Experimental results

Nb0.988O0.012 (oxygen dissolved in Nb wire) | measured | unit cell a = 3.31 Å
Al2(WO4)3 (powder, orthorhombic Sc2(WO4)3 type, 1173 K) | measured | unit cell a = 9.11 Å, b = 12.64 Å, c = 9.05 Å
PbB4O7 (P21nm setting) | measured | unit cell a = 4.25 Å, b = 4.46 Å, c = 10.86 Å
Ca(H2O)2Al2Si4O12 (I41/acd, wairakite) | measured | unit cell a = 13.72 Å, c = 13.66 Å
LiCl (Fm-3m, rock salt) | measured | unit cell a = 5.17 Å
PbS (film, nanostructured film, 423 K) | measured | unit cell a = 5.96 Å
MoS2 (P63/mmc, 2H) | measured | unit cell a = 3.15 Å, c = 12.3 Å
Mn3P (I-4, Fe3P type) | measured | unit cell a = 9.18 Å, c = 4.57 Å
TiO (Fm-3m, NaCl type, varies with oxygen content) | measured | unit cell a = 4.18 Å
BN (P63/mmc, hexagonal) | measured | unit cell a = 2.5 Å, c = 6.66 Å
ZnTe (F-43m, zincblende, 300 K) | measured | unit cell a = 6.09 Å
K2CrO4 (α, orthorhombic, 298 K) | measured | unit cell a = 7.66 Å, b = 10.39 Å, c = 5.92 Å
Zn0.98Al2.01S4 (Fd-3m, α, cubic spinel, approximate composition, 298 K) | measured | unit cell a = 10.01 Å
ZnO (film, hexagonal, Al-doped, about 2% Al2O3, sputtered at 150 C) | measured | unit cell a = 3.25 Å, c = 5.21 Å
BaTiO3 (cubic perovskite, 473 K) | measured | unit cell a = 4.01 Å
PtP2 (pyrite type) | measured | unit cell a = 5.7 Å